composition & method & electron mobility [cm²/(V s)] \\
\hline
GaAs (1e+18 carriers per cm³, n-type, Te-doped, floating-zone, 300 K) & experiment & 2900 \\
SiC (6H, along c) & experiment & 100 \\
CdTe (intrinsic, low impurity concentration, 500 K) & experiment & 650 \\
Si (intrinsic material, 300 K) & experiment & 1500 \\
ZnO (along c) & experiment & 167 \\
In0.53Ga0.47As (low-field, lattice matched to InP, 298 K) & experiment & 12000 \\
ZnO (film, 3.2e+15 carriers per cm³, undoped n-type, polycrystalline sol-gel film, as-deposited, Hall) & experiment & 20.77 \\
Si (lightly doped, 300 K) & experiment & 1350 \\
In2O3 (film, 7e+19 carriers per cm³, Ti-doped, 0.3 at.%, Hall) & experiment & 124 \\
Si (300 K) & experiment & 1350 \\
GaAs (film, homoepitaxial film, organometallic process) & experiment & 6900 \\
GaAs (nearly pure, intrinsic, 300 K) & experiment & 8500 \\